Values from experiment

Q: What formation enthalpy has been measured for KNCS (orthorhombic)?
A: -202 kJ/mol.

Task: give the experimental result for Ca3(PO4)2 (monoclinic).
Answer: formation enthalpy -4105 kJ/mol